Values from experiment

- RbZn4Ga5S12 (hexagonal): unit cell (lab-measured) a = 13.421 Å, c = 9.115 Å
- Ba2ScO3CoP (powder): unit cell (lab-measured) a = 4.099 Å, c = 16.504 Å
- Ca0.95La0.05Cu2.95Mn0.05Ti3.95Ni0.05O12 (ceramic): unit cell (lab-measured) a = 7.388 Å
- Gd (296 K): unit cell (lab-measured) a = 3.631 Å